FeMoS2.5 by measurement -> magnetic order ferromagnetic
Co2CrIn by measurement -> magnetic order ferromagnetic
Ba2Zn1.5Fe12.5O22 (Y-type hexagonal ferrite) by measurement -> magnetic order ferrimagnetic
Fe2O3 (R-3c, hematite, below the Morin transition; weakly ferromagnetic above it) by measurement -> magnetic order antiferromagnetic